Laboratory data

By experiment, one obtains for Mo (bcc) a Young's modulus of 327.6 GPa.
Measurements on InAs (F-43m, zincblende, isotropic polycrystal average) yield a Young's modulus of 80.4 GPa.
By experiment, one obtains for Mg (polycrystal, drawn, annealed) a Young's modulus of 42.4 GPa.
Measurements on Al2O3 (ceramic, dense sintered, 298 K) yield a Young's modulus of 380 GPa.
By experiment, one obtains for WC (ceramic, self-bonded sintered compact, 298 K) a Young's modulus of 669 GPa.
By experiment, one obtains for SiO2 (amorphous, fused silica, typical average value, 298 K) a Young's modulus of 69 GPa.
By experiment, one obtains for K2Ti6O13 (whisker, tensile) a Young's modulus of 280 GPa.
By experiment, one obtains for SiC (ceramic, hot-pressed with sintering aids, near fully dense) a Young's modulus of 451 GPa.
By experiment, one obtains for Ni (fibre or wire) a Young's modulus of 208 GPa.
By experiment, one obtains for Al2O3 (ceramic, spark plasma sintered, about 99% dense) a Young's modulus of 378 GPa.
By experiment, one obtains for NaCl (Fm-3m, polycrystal, NaCl structure, Voigt-Reuss-Hill average of single-crystal constants, 298 K) a Young's modulus of 36.77 GPa.
Measurements on (ZrO2)0.9(Y2O3)0.1 (cubic, static modulus, axis approximately [100], along [100], 298 K) yield a Young's modulus of 327 GPa.
Measurements on Ba yield a Young's modulus of 12 GPa.
By experiment, one obtains for Si3N4 (ceramic, hot-pressed with 1% MgO, 1.2% porosity, 298 K) a Young's modulus of 307 GPa.
By experiment, one obtains for W (673 K) a Young's modulus of 388.2 GPa.
Measurements on Si (amorphous, film, hydrogenated a-Si:H, Si-implanted 1e13 cm-2) yield a Young's modulus of 115 GPa.
Measurements on Si3N4 (ceramic, ceramic of bulk density 3.31 g/cm3) yield a Young's modulus of 311 GPa.
Measurements on Si (along [111], 293 K) yield a Young's modulus of 188 GPa.
Measurements on Cu (electrolytic tough pitch C11000, 298 K) yield a Young's modulus of 115 GPa.
Measurements on K yield a Young's modulus of 3.4 GPa.
By experiment, one obtains for Al2O3 (ceramic, 99.8% pure, density 3.94 g/cm3) a Young's modulus of 380 GPa.
Measurements on Pt0.798Ir0.202 (673 K) yield a Young's modulus of 214.3 GPa.
Measurements on TiC yield a Young's modulus of 496 GPa.
Measurements on Al (pure aluminium) yield a Young's modulus of 71.59 GPa.